formula	unit cell (experimental)
CsSO3F (tetragonal)	a = 5.62 Å
ZrAl2 (P63/mmc, C14)	a = 5.28 Å, c = 8.74 Å
Eu1.85Ce0.15CuO4 (I4/mmm, ceramic, T', sintered 1100 C, argon annealed 875 C)	a = 3.9 Å, c = 11.84 Å
Gd0.4Tb0.6Ni	a = 32.49 Å, b = 4.23 Å, c = 5.48 Å
Lu2(SO4)3(H2O)8 (monoclinic)	a = 13.4 Å, b = 6.64 Å, c = 18.09 Å
YBaCuFeO5 (P4mm)	a = 3.87 Å, c = 7.66 Å
Rh0.809Mo0.191 (P63/mmc, hcp, annealed at 1760 C)	a = 2.72 Å, c = 4.35 Å
EuRh2Ge2 (I4/mmm, CeAl2Ga2 type)	a = 4.16 Å, c = 10.6 Å
TeMo5O16 (β, orthorhombic, approximate value)	b = 7.2 Å
Ga4Ni3 (Ia-3d, Ga4Ni3 type)	a = 11.41 Å
MnOOH (feitknechtite, β)	a = 8.6 Å, c = 9.3 Å
Mg3B7O13Cl (boracite, orthorhombic)	a = 8.54 Å, b = 8.54 Å
U (α)	a = 2.86 Å, c = 4.96 Å
Na3HP2O7(H2O)9	a = 8.59 Å, b = 31.65 Å, c = 6.13 Å
Ca4(Si3O9)(OH)2 (foshagite)	a = 10.32 Å, b = 7.36 Å, c = 7.04 Å
Pb2V2O7 (chervetite)	a = 13.37 Å, b = 7.16 Å, c = 7.11 Å
Zr (P63/mmc, hcp)	a = 3.22 Å, c = 5.2 Å
BaFe18O27 (W-type hexaferrite)	a = 5.88 Å, c = 32.85 Å
Np (P4212, β, 586 K)	a = 4.9 Å, c = 3.39 Å
Rb2MnF4 (I4/mmm, K2NiF4 type, 300 K)	a = 4.23 Å
Rb0.3Ta0.3W0.7O3 (P63/mcm, hexagonal tungsten bronze)	a = 7.34 Å, c = 7.71 Å
LaFCO3 (P-62c, bastnaesite)	a = 7.16 Å, c = 9.79 Å
La2Fe6Al11 (R-3m, Th2Zn17 type)	a = 9.05 Å, c = 13.13 Å
Yb2S3 (P63cm, ε)	a = 6.77 Å, c = 18.28 Å
Sb (R-3m, arsenic structure, 299 K)	a = 4.31 Å, c = 11.28 Å
Eu2TiO4 (I4/mmm, K2NiF4 type)	a = 3.88 Å, c = 12.53 Å
PbBi2Nb2O9	a = 5.48 Å, b = 5.48 Å, c = 25.42 Å
NH4SbF6 (TlSbF6 type)	a = 7.65 Å, c = 7.73 Å
MgCd (B19)	a = 5 Å, b = 3.22 Å, c = 5.27 Å
PbMn0.37Nb0.37Ti0.26O3 (ceramic, pseudocubic perovskite)	a = 4.02 Å
GdCrO3 (orthorhombic)	a = 5.32 Å, b = 5.53 Å, c = 7.61 Å
Li0.51Zn0.2Ti0.2V0.01Fe2.08O4 (ceramic, spinel)	a = 8.36 Å